Laboratory data

Researchers measured MgAlBO4 (Pnma, at 589 nm, sinhalite, least principal value) and found that its refractive index is 1.669. Researchers measured Mg3Al2(SiO4)3 (Ia-3d, at 589 nm, garnet, ideal end-member composition) and found that its refractive index is 1.714. Researchers measured BN (P63/mmc, hexagonal, white light, fine-grained crystallites, in the basal plane) and found that its refractive index is 2.2. When C (Fd-3m, at 660 nm, diamond) is measured, the refractive index is 2.407. Researchers measured Al2O3 (sapphire) and found that its refractive index is 1.77. Researchers measured Al2SiO5 (andalusite, red light, middle principal value) and found that its refractive index is 1.638. Researchers measured ZnSe (at 95 nm) and found that its refractive index is 1.42. When Pt(NH3)2(NO2)2Cl(OH) (isomer with NH3 trans to NO2, least principal value) is measured, the refractive index is 1.756. Researchers measured Zn(AsO3OH)(H2O) (P-1, at 589 nm, koritnigite, middle principal value) and found that its refractive index is 1.652. When NH4H2PO4 (at 1500 nm, relative to vacuum, in the basal plane, 298 K) is measured, the refractive index is 1.4912. Researchers measured BeAl2O4 (at 750 nm, Cr-doped (alexandrite), along c) and found that its refractive index is 1.7346. Researchers measured LiOH (P4/nmm, at 589 nm, tetragonal (B10), along c) and found that its refractive index is 1.4521. Researchers measured TiN (at 650 nm) and found that its refractive index is 1.15. When SiC (F-43m, at 671 nm, 3C (β)) is measured, the refractive index is 2.63. Researchers measured CuO (C2/c, tenorite, red light, middle principal value) and found that its refractive index is 2.63. When NaCu4(AsO4)3 (at 589 nm, least principal value) is measured, the refractive index is 1.76.